Values from experiment

CaZrSi3O9(H2O)2 (calcium catapleiite) | measured | density 2.77 g/cm³
UB4 (298 K) | measured | density 9.32 g/cm³